Laboratory data

- Zr2O(PO4)2 (α, along a): linear thermal expansion coefficient (measured) 1.7 10⁻⁶/K
- Ir: linear thermal expansion coefficient (measured) 6.3 10⁻⁶/K
- Pd (fcc, room temperature or 0-100 C mean): linear thermal expansion coefficient (measured) 11 10⁻⁶/K
- InAs (F-43m, zincblende, 300 K): linear thermal expansion coefficient (measured) 4.5 10⁻⁶/K
- Mg (hexagonal): linear thermal expansion coefficient (measured) 24.8 10⁻⁶/K
- NaClO3 (313 K): linear thermal expansion coefficient (measured) 45.3 10⁻⁶/K
- Na0.99Rb0.01Cl (NaCl doped with 1% Rb, 75 K): linear thermal expansion coefficient (measured) 18.8 10⁻⁶/K
- C (Fd-3m, diamond, 1400 K): linear thermal expansion coefficient (measured) 5.1 10⁻⁶/K
- Ni: linear thermal expansion coefficient (measured) 12.7 10⁻⁶/K
- GeTe (along [111]): linear thermal expansion coefficient (measured) 10.5 10⁻⁶/K
- Al2O3 (sapphire, along 60° to c, 298 K): linear thermal expansion coefficient (measured) 5.8 10⁻⁶/K
- SiO2 (amorphous, fused quartz, 273 to 373 K): linear thermal expansion coefficient (measured) 0.504 10⁻⁶/K
- Ti (P63/mmc, α (cph), along a, 298 to 973 K): linear thermal expansion coefficient (measured) 9.55 10⁻⁶/K
- Y3Fe3.8Al1.2O12 (polycrystal, garnet, 623 K): linear thermal expansion coefficient (measured) 10.5 10⁻⁶/K
- ThO2 (mean coefficient, labelled room temperature): linear thermal expansion coefficient (measured) 9.2 10⁻⁶/K
- Al (298 to 423 K): linear thermal expansion coefficient (measured) 24.1 10⁻⁶/K